Reported measurements

## Nb2C (approximate)
Experimental results
melting point: 3090 °C

## Mn3Sn (P63/mmc, hexagonal, Ni3Sn type, incongruent)
Experimental results
melting point: 989 °C

## SiH4
Experimental results
melting point: -185 °C

## NbB2 (P6/mmm, AlB2 type)
Experimental results
melting point: 3000 °C

## Si (polycrystal, heavily doped)
Experimental results
melting point: 1410 °C

## CoS2 (incongruent)
Experimental results
melting point: 950 °C

## Al6Si2O13 (mullite, incongruent, approximate, solid solution richer in Al2O3 than 3:2)
Experimental results
melting point: 1810 °C

## NiTa (incongruent)
Experimental results
melting point: 1570 °C